Measured properties

compound	thermal conductivity (experimental) [W/(m K)]
InSb (452 K)	7.94
NbC (373 K)	16
CaMoO4 (tetragonal, along c, 300 K)	3.8
Mg (293 K)	172
Nb4AlC3 (lattice part, 1300 K)	7
C (polycrystal, graphite, pyrolytic graphite, in the basal plane, 298 K)	346
KCl (sample pressed at 8000 atm, 83 K)	31.4
Be (873 K)	96
SiC (β, CVD pyrolytic)	67
Cr2AlC (300 K)	19
Ru (hexagonal, 293 K)	117
AlN (ceramic, 2% Y2O3 + 2% Li2O + 3% CaF2 sintering aid, sintered 5 GPa 1600 C)	145.3